formula & method & refractive index \\
\hline
Ba2NaNb5O15 (at 1060 nm, greatest principal value) & experiment & 2.263 \\